By experiment, one obtains for KTa0.6Nb0.4O3 (film, at 30 GHz, 300 nm film on R-plane sapphire) a static permittivity of 518.
Measurements on AlN (literature value) yield a static permittivity of 10.
By experiment, one obtains for Mg2Al4Si5O18 (ceramic, cordierite, microwave frequency) a static permittivity of 6.2.
Measurements on (Ta2O5)0.92(TiO2)0.08 (highest value reported, 298 K) yield a static permittivity of 126.
Measurements on Li2GeO3 (along c) yield a static permittivity of 12.1.
Measurements on Li2Mg1.1333Ti0.6Ta0.2667O4 (ceramic, rock salt structure, microwave frequency, approximate) yield a static permittivity of 15.73.
Measurements on BaTiO3 (approximate, 298 K) yield a static permittivity of 1200.
Measurements on MgWO4 (tensor component 11, at 5-500 kHz, along a, 298 K) yield a static permittivity of 18.
Measurements on CaSiTiO5 (sphene, at 1 MHz, 298 K) yield a static permittivity of 45.
Measurements on BaBi2Ta2O9 (ceramic, orthorhombic, approximate, 298 K) yield a static permittivity of 400.
Measurements on LiTaO3 (along a) yield a static permittivity of 41.
By experiment, one obtains for TiO2 (at 1 MHz, typical commercial dielectric, 293 K) a static permittivity of 100.
Measurements on BaSO4 (baryte, field along vibration direction of middle refractive index, middle principal value) yield a static permittivity of 12.2.
By experiment, one obtains for NaCl (100 Hz to 1 MHz, 298 K) a static permittivity of 5.9.
Measurements on Tm2O3 (at 0.5 to 1.5 MHz, 293 K) yield a static permittivity of 12.6.
Measurements on (NH4)2SO4 (at 100 kHz, along c, 293 K) yield a static permittivity of 9.3.
By experiment, one obtains for HoTiTaO6 (ceramic, at microwave frequency) a static permittivity of 23.1.
Measurements on Ba4.8Sm7.44Nd1.36Ti18O54 (ceramic, at about 3 GHz, 298 K) yield a static permittivity of 86.
Measurements on CdSe (P63mc, wurtzite, in the basal plane) yield a static permittivity of 9.33.
By experiment, one obtains for ZnS (cubic (-43m), clamped and unclamped) a static permittivity of 8.3.
Measurements on CaZrO3 (ceramic, at microwave frequency) yield a static permittivity of 27.
Measurements on Sn2P2S6 (ferroelectric, eps11, at 1 kHz, brown crystal, along x-axis, 298 K) yield a static permittivity of 300.
By experiment, one obtains for Bi0.475Na0.45125K0.02375Ba0.05TiO3 (ceramic) a static permittivity of 853.
Measurements on MgWO4 (ceramic, microwave, sintered at 1050 C) yield a static permittivity of 13.5.
By experiment, one obtains for Fe2O3 (R-3c, hematite, at 1 MHz) a static permittivity of 25.
Measurements on PbO2 (polycrystal) yield a static permittivity of 26.
Measurements on SrTiO3 (at 10-1000 GHz, 300 K) yield a static permittivity of 310.
By experiment, one obtains for Ba2Ti9O20 (ceramic, microwave substrate) a static permittivity of 38.
By experiment, one obtains for CaF2 (fluorite) a static permittivity of 6.8.
Measurements on Pb(Ti0.48Zr0.52)O3 (ceramic, perovskite, tetragonal, poled, clamped (constant strain), c = poling axis, along c) yield a static permittivity of 399.
By experiment, one obtains for Ba(Co0.2333Zn0.1Nb0.6667)O3 (ceramic, microwave frequency) a static permittivity of 35.
Measurements on Pb(Zn0.3067Nb0.6133Ti0.08)O3 (rhombohedral perovskite, constant stress, poled along measurement direction, along [001]) yield a static permittivity of 4200.